- YBa2Cu3O7 (oxygen-deficient O7-x with x up to 0.1): superconducting temperature (measured) 95 K
- La3Ni4P4O2: superconducting temperature (measured) 2.2 K
- Mo80P10B10 (amorphous, liquid-quenched): superconducting temperature (measured) 9 K
- Tl2Ba2Ca2Cu3O10 (tetragonal, maximum reported Tc): superconducting temperature (measured) 128 K
- Sn1.2Mo6Se8 (hR15): superconducting temperature (measured) 6.8 K
- B2RuY: superconducting temperature (measured) 7.8 K
- Nb0.8Ru0.2H0.5 (fcc, approximate value): superconducting temperature (measured) 5.5 K
- Y0.9Ca0.1Ba2Cu4O8 (polycrystal, 1-2-4, onset; zero resistance at 87.4 K): superconducting temperature (measured) 91 K
- Re3Mo (I-43m, alpha-manganese): superconducting temperature (measured) 9.8 K
- Bi2Sr2Ca2Cu3O10 (film, 2223, zero resistance, as-deposited 960 A c-axis film on LaAlO3, oxygen content not determined): superconducting temperature (measured) 97 K
- (Cu0.5C0.5)Ba2Ca2Cu3O8.5 (as prepared, overdoped, oxygen content 8.5+delta): superconducting temperature (measured) 67 K
- Nb82Si18 (Pm-3n, A15, rapidly quenched): superconducting temperature (measured) 4.4 K